Reported measurements

Pr12Ga4Sb23 (orthorhombic) by measurement -> unit cell a = 4.26 Å, b = 19.41 Å, c = 26.4 Å